Gd10Cl17C4 (within C2 unit, for C-C) by measurement -> bond length 1.47 Å
Ho7FeI12 (R-3, for Ho-Fe, 293 K) by measurement -> bond length 2.6056 Å
Ru2Si3 (Pbcn, orthorhombic Ru2Ge3 type, shortest of several inequivalent distances, for Si-Si) by measurement -> bond length 2.659 Å
RuO2 (P42/mnm, rutile, longer of two Ru-O distances, for Ru-O) by measurement -> bond length 1.999 Å
LiZn2Mo3O8 (within Mo3 cluster, for Mo-Mo) by measurement -> bond length 2.578 Å
CaC2 (tetragonal CaC2 (I), for Ca-C) by measurement -> bond length 2.59 Å
K2MoO(O2)F4(H2O) (terminal oxygen, for Mo-O) by measurement -> bond length 1.642 Å
MnO2 (γ, goethite type, for Mn-O) by measurement -> bond length 1.84 Å